Measured properties

As measured, InAs (F-43m, zinc blende, for Sn, 873 to 1173 K) is found to have an activation energy of diffusion of 27 kcal/mol.
As measured, Co0.938Ni0.062 (polycrystal, contains 0.1-0.2% Mg, for Ni, 1483 to 1643 K) is found to have an activation energy of diffusion of 72.2 kcal/mol.
As measured, Ni0.84Mo0.16 (polycrystal, for Ni, 1223 to 1623 K) is found to have an activation energy of diffusion of 52.2 kcal/mol.
Nb0.6V0.4 (interdiffusion, smoothed against composition, for Nb-V, 1678 to 2023 K) was studied experimentally, and its activation energy of diffusion equals 70 kcal/mol.
As measured, SiO2 (amorphous, fused silica, molecular diffusion, for D2) is found to have an activation energy of diffusion of 10.5 kcal/mol.
As measured, Li (for Li) is found to have an activation energy of diffusion of 13.1 kcal/mol.
Ni0.948Co0.052 (for C, 873 to 1173 K) was studied experimentally, and its activation energy of diffusion equals 37 kcal/mol.
U0.39Zr0.61 (polycrystal, for Zr, 1173 to 1338 K) was studied experimentally, and its activation energy of diffusion equals 35 kcal/mol.
As measured, Pd0.93Ni0.07 (for T) is found to have an activation energy of diffusion of 5.6 kcal/mol.
Fe (polycrystal, γ, for C, 1073 to 1673 K) was studied experimentally, and its activation energy of diffusion equals 34 kcal/mol.
Ni0.8209Mn0.1694Ti0.0097 (for Mn) was studied experimentally, and its activation energy of diffusion equals 64.9 kcal/mol.
As measured, Fe (γ, for N, 1223 to 1623 K) is found to have an activation energy of diffusion of 40.26 kcal/mol.